Values from experiment

| formula | Néel temperature [°C], measured |
|---|---|
| Ir0.18Mn0.82 | 417 |
| FeS (troilite) | 320 |
| BiFeO3 | 380 |
| FeGe (P6/mmm, hexagonal B35) | 127 |